Take the bandgap of BaHgSnSe₄ to be about 1.98 eV. The accepted value for the bandgap of mercury thiochromite is around 1.4 eV.